Reported measurements

Experiments find that LiAlO2 (298 K) has a heat capacity of 67.81 J/(mol K).